composition, source, density [g/cm³]
"Ga (orthorhombic, 293 K)", measured, 5.907
Ti0.27V0.73 (β), measured, 5.64
"Ba2Co2Fe12O22 (R-3m, Y-type hexaferrite)", measured, 5.4
Mg3Si2O5(OH)4 (antigorite), measured, 2.6
"Mn7(AsO4)2(OH)8 (P21/c, allactite, calculated from X-ray cell, natural crystal with minor Ca, Mg, Zn)", measured, 3.856
"CaAl3(PO4)(SO4)(OH)6 (woodhouseite, rhombohedral)", measured, 3.003
"NaBePO4 (P21/c, beryllonite)", measured, 2.81
LiAlH4 (monoclinic), measured, 0.917
"Ni (Fm-3m, fcc, from unit cell)", measured, 8.91
"SiO2 (amorphous, vitreous silica, low water content)", measured, 2.2
NiCl2(H2O)6 (296 K), measured, 1.921
"Mn3TeO6 (R-3, Mg3TeO6 type)", measured, 5.19